Laboratory data

Q: What band gap has been measured for TmSe0.32Te0.68 (approximate value)?
A: 0.2 eV.